HgBa2Ca2Cu3O8 (maximum Tc, optimal doping) | measured | superconducting temperature 135 K
Al5Nb14Ti35V5Zr41 (bcc) | measured | superconducting temperature 4.73 K
Sr0.5Sm0.5FFeAs (diamagnetic onset at 10 Oe, midpoint of resistive transition; nominal composition) | measured | superconducting temperature 53.5 K
YBa2Cu4O8 (Y124) | measured | superconducting temperature 79 K
Nb2SnTa0.5V0.5 (Pm-3n, A15) | measured | superconducting temperature 12.2 K
HgBa2Ca2Cu3O8 (oxygen-excess O8+delta, 0.10 interstitial O4 per Hg) | measured | superconducting temperature 94 K
Rb2Cr3As3 (P-6m2) | measured | superconducting temperature 4.8 K
YBa2Cu3O7 (Y-123, oxygen content 7-delta, optimally doped) | measured | superconducting temperature 92 K
Al (transition midpoint, zero field, long-annealed) | measured | superconducting temperature 1.1795 K
Y0.97Er0.03Rh4B4 | measured | superconducting temperature 10.36 K
Ni0.1Zr0.9 (A3) | measured | superconducting temperature 1.5 K
Tl2Ba2Ca2Cu3O10 (2223, nominal composition) | measured | superconducting temperature 125 K
V3(Ga0.957Ge0.043) (Pm-3n, Cr3Si type) | measured | superconducting temperature 13.1 K
Ta (film) | measured | superconducting temperature 4.51 K
KC3 (metastable graphite intercalation compound synthesised under high pressure) | measured | superconducting temperature 3 K
La1.83Sr0.17CuO4 | measured | superconducting temperature 38 K